Reported measurements

- Sc2Te3 (hexagonal, 298 K): density (experimental) 5.29 g/cm³
- Sn (grey, 298 K): density (experimental) 5.76 g/cm³
- Rh2O3 (Pbcn, high-pressure orthorhombic, directly measured density): density (experimental) 8.28 g/cm³
- MgCaSiO4 (Pnma, olivine, from X-ray cell): density (experimental) 3.04 g/cm³
- B4C (whisker): density (experimental) 2.5 g/cm³
- BaFe12O19 (P63/mmc, M-type (magnetoplumbite)): density (experimental) 5.27 g/cm³
- NaCl (X-ray density from cell parameter): density (experimental) 2.164 g/cm³
- Ni(BrO3)2(H2O)6: density (experimental) 2.58 g/cm³
- Li2O (cubic, 298 K): density (experimental) 2.02 g/cm³
- LaAl: density (experimental) 5.145 g/cm³
- YPO4 (I41/amd, xenotime, X-ray density): density (experimental) 4.277 g/cm³
- Ni (293 K): density (experimental) 8.9 g/cm³